{"formula": "BC8N (cubic)", "source": "experimental", "unit cell": "a = 3.572 Å"}
{"formula": "Nb3Sn (cubic, 300 K)", "source": "experimental", "unit cell": "a = 5.3 Å"}